{"formula": "Cr2O3 (R-3c, corundum)", "source": "measured", "melting point [°C]": 2330}
{"formula": "Th", "source": "measured", "melting point [°C]": 1760}
{"formula": "Sb4O5Cl2", "source": "measured", "melting point [°C]": 590}
{"formula": "SrAl2O4", "source": "measured", "melting point [°C]": 2015}
{"formula": "Sb2Se3 (Pnma, orthorhombic)", "source": "measured", "melting point [°C]": 605}
{"formula": "La5Ni19 (incongruent, peritectic)", "source": "measured", "melting point [°C]": 1014}
{"formula": "Cd (freezing point)", "source": "measured", "melting point [°C]": 320.9}
{"formula": "Lu3Al5O12 (Ia-3d, garnet, Ce-doped)", "source": "measured", "melting point [°C]": 2050}
{"formula": "Ac (Fm-3m, fcc)", "source": "measured", "melting point [°C]": 1050}
{"formula": "TmI3 (R-3, FeCl3 type)", "source": "measured", "melting point [°C]": 1021}
{"formula": "BaF2", "source": "measured", "melting point [°C]": 1340}
{"formula": "Li2Si2O5", "source": "measured", "melting point [°C]": 1032}
{"formula": "SiBr4 (cubic)", "source": "measured", "melting point [°C]": 5.4}
{"formula": "MnV2O6", "source": "measured", "melting point [°C]": 805}
{"formula": "Hg (rhombohedral α-Hg)", "source": "measured", "melting point [°C]": -38.83}
{"formula": "UO2 (nonstoichiometric UO2±x)", "source": "measured", "melting point [°C]": 2840}